Measured properties

Task: give the experimental result for Cu3Nb2O8 (ceramic, 95.0% dense).
Answer: thermal conductivity 6.1 W/(m K)

Q: What thermal conductivity has been measured for W (298 K)?
A: 171 W/(m K).